Tl4SiSe4
Band gap: 1.7 eV

Tl4SiS4
Band gap: 2.2 eV